formula & method & melting point [°C] \\
\hline
Hg3Se2Cl2 (cubic, congruent) & experiment & 600 \\
Cs3Gd(SO4)3 (incongruent) & experiment & 924 \\
SeOBr2 & experiment & 42 \\
K0.36Na1.64WO4 (solid solution at melting-curve minimum) & experiment & 646 \\
NaAlSi3O8 (P-1, albite, approximate) & experiment & 1100 \\
LaAu2 & experiment & 1210 \\
TiO2 & experiment & 1920 \\
Na2SiO3 (monoclinic) & experiment & 1090 \\
MoO2Cl2 & experiment & 175 \\
Pb & experiment & 328 \\
As (at 36 atm, sublimes at 1 atm) & experiment & 814 \\
Gd3Sc2Ga3O12 (Ia-3d, garnet, lightly Cr,Nd-doped) & experiment & 1820 \\
ThS (Fm-3m, NaCl type) & experiment & 2340 \\
CdGd2Se4 (I-43d, Th3P4 type) & experiment & 1540 \\
Zr & experiment & 1830 \\
PbTe & experiment & 922 \\